Experimental results

## Gd (P63/mmc, α, hcp, along a, 298 K)
Measured results
resistivity: 135.1 μΩ cm

## Dy (hcp, 298 K)
Measured results
resistivity: 100 μΩ cm

## Al
Measured results
resistivity: 2.883 μΩ cm

## Tm (ideal, residual resistivity subtracted, 273 K)
Measured results
resistivity: 58 μΩ cm

## Cr0.98Pd0.02 (electrical conductivity, 1673 K)
Measured results
resistivity: 119 μΩ cm

## Tl (273 K)
Measured results
resistivity: 15 μΩ cm

## W (300 K)
Measured results
resistivity: 5.65 μΩ cm

## Ag
Measured results
resistivity: 1.47 μΩ cm

## Cu (373 K)
Measured results
resistivity: 2.28 μΩ cm

## K (printed as conductivity)
Measured results
resistivity: 6.13 μΩ cm

## Cu (polycrystal, oxygen-free copper, 99.9%, typical wrought)
Measured results
resistivity: 1.71 μΩ cm

## Fe (293 K)
Measured results
resistivity: 9.61 μΩ cm

## TiSi1.93 (293 K)
Measured results
resistivity: 12.8 μΩ cm

## Ir (273 K)
Measured results
resistivity: 5 μΩ cm

## Pu (α, 380 K)
Measured results
resistivity: 141.4 μΩ cm

## Ta (800 K)
Measured results
resistivity: 35.9 μΩ cm